Values from experiment

formula	density (experimental) [g/cm³]
CaF2 (Fm-3m, fluorite, 298 K)	3.181
Ca3Ge(SO4)2(OH)6(H2O)3 (P-62c, schaurteite, calculated from X-ray cell)	2.64
SiC (ceramic, α, sintered)	3.21
AcF3 (hexagonal, 298 K)	7.88
LaCl3	3.818
Sm3B3N6 (rhombohedral, X-ray density)	6.65
Ag3AsS3 (R3c, proustite, pure)	5.57
CaZn(AsO4)(OH) (P212121, austinite, natural mineral, specific gravity)	4.13
UAl21Cr2	4.03
PbIn0.135Mg0.1367Nb0.4083Ti0.32O3 (rhombohedral, 298 K)	8.1
KSbF6 (Ia-3, cubic)	3.457
CsBaI3 (Eu-doped)	4.8